Experimental results

Measurements on KCl (3s, for Cl) yield a core-level binding energy of 15.9 eV. Measurements on Ge (3d3/2, relative to valence band top, for Ge) yield a core-level binding energy of 29.9 eV. Measurements on Pb (4p3/2, for Pb) yield a core-level binding energy of 643.5 eV. Measurements on S3N2O2 (film, 1s, for N) yield a core-level binding energy of 399 eV. By experiment, one obtains for Ca (3s, for Ca) a core-level binding energy of 44 eV. By experiment, one obtains for CrP (2p, for P) a core-level binding energy of 128.8 eV. By experiment, one obtains for K2HAsO4 (3s, charging-corrected, relative to vacuum, for K) a core-level binding energy of 38 eV. By experiment, one obtains for CdSe0.65Te0.35 (3d5/2, for Cd) a core-level binding energy of 404.9 eV. By experiment, one obtains for MgO (1s, approximate, C 1s = 284.6 eV reference, for O) a core-level binding energy of 530.9 eV. Measurements on MgFe2O4 (spinel, 2p1/2, sample contains hematite impurity, for Fe) yield a core-level binding energy of 726.2 eV. By experiment, one obtains for NaI (2p, relative to conduction band bottom, for Na) a core-level binding energy of 32.2 eV. By experiment, one obtains for TiO2 (O 1s, for O) a core-level binding energy of 530.1 eV. By experiment, one obtains for Cu2ZnSnS4 (film, 2p1/2; grown by SILAR, for S) a core-level binding energy of 162.7 eV. Measurements on Al (2p, metal exposed under corroded conversion layer, for Al) yield a core-level binding energy of 72.6 eV. By experiment, one obtains for Hf (3s1/2, for Hf) a core-level binding energy of 2601 eV. By experiment, one obtains for Ca (2p1/2, relative to Fermi level, for Ca) a core-level binding energy of 349.7 eV. Measurements on Fe2O3 (2p3/2, for Fe) yield a core-level binding energy of 711.2 eV. Measurements on SrTiO3 (perovskite, O 1s, lattice oxygen, O2-treated at 1073 K, for O, 298 K) yield a core-level binding energy of 529.2 eV. By experiment, one obtains for Pd (3s, for Pd) a core-level binding energy of 671.2 eV. Measurements on TaC0.92 (disordered, 4f5/2, for Ta) yield a core-level binding energy of 25.3 eV. Measurements on Bi2O3 (powder, α, 4f5/2, for Bi) yield a core-level binding energy of 164.6 eV. By experiment, one obtains for Fe (2p1/2, for Fe) a core-level binding energy of 719.95 eV. By experiment, one obtains for C (Fd-3m, diamond, C 1s, sp3 bulk component, nitrogen-terminated surface, for C) a core-level binding energy of 284.24 eV. Measurements on Ru (N1, for Ru) yield a core-level binding energy of 75 eV.